Values from experiment

composition	core-level binding energy (measured) [eV]
FeOOH (Fe 2p3/2, in corrosion product on steel, for Fe)	712.1
TiN (film, Ti 2p, for Ti)	454.8
Ag2Cu2O3 (film, 3d5/2, sputtered at -60 V bias, for Ag)	367.7
Sb (3d3/2, for Sb)	537